Laboratory data

- Y(Co0.81Al0.19)2 (for Co): effective paramagnetic moment (lab-measured) 2 μB
- KMnF3 (perovskite, for Mn): effective paramagnetic moment (lab-measured) 5.9 μB
- V4O7 (metallic phase above 250 K, for V): effective paramagnetic moment (lab-measured) 2.1 μB
- KMoF6 (at room temperature, for Mo, 298 K): effective paramagnetic moment (lab-measured) 1.2 μB
- NiCl2 (Curie-Weiss fit below 510 K, for Ni): effective paramagnetic moment (lab-measured) 3.3 μB
- ErCo2Ge2 (for Er): effective paramagnetic moment (lab-measured) 8.7 μB
- VBr2(H2O)4 (for V, 290 K): effective paramagnetic moment (lab-measured) 3.9 μB
- FeTiO3 (R-3, ilmenite, for Fe): effective paramagnetic moment (lab-measured) 5.6 μB
- Fe0.0023Cu0.9977 (Curie-Weiss fit at high temperature, for Fe): effective paramagnetic moment (lab-measured) 4 μB
- Ti2FeRu4RhB2 (P4/mbm, fit above 250 K, for Fe): effective paramagnetic moment (lab-measured) 3.7 μB
- MnIn2S3Se (Fd-3m, spinel, for Mn): effective paramagnetic moment (lab-measured) 5.7 μB
- KO3 (KO3 type, per O3- ozonide anion, Curie-Weiss above 50 K, for O): effective paramagnetic moment (lab-measured) 1.7 μB